Reported measurements

Measurements on NaV2O5 (V1-O2 bond, for V-O) yield a bond length of 1.8 Å.

Measurements on CuMgAl2 (δ-CuMgAl2 (oC16), for Cu-Mg) yield a bond length of 2.7 Å.

By experiment, one obtains for BaY2CuO5 (Pnma, powder, shortest of several, for Y-O) a bond length of 2.3 Å.

By experiment, one obtains for Ni(BrO4)2(H2O)6 (P-3, libration corrected, for Br-O) a bond length of 1.6 Å.

By experiment, one obtains for WF6 (intramolecular bond in molecular crystal, for W-F) a bond length of 1.8 Å.

Measurements on Cs2Re2Br8 (Pbca, shortest Cs-Br distance, for Cs-Br) yield a bond length of 3.6 Å.

By experiment, one obtains for Ti2O3 (R-3c, corundum type, across shared octahedral face, for Ti-Ti, 621 K) a bond length of 2.7 Å.

By experiment, one obtains for RbF (Fm-3m, NaCl structure, for Rb-F, 298 K) a bond length of 2.8 Å.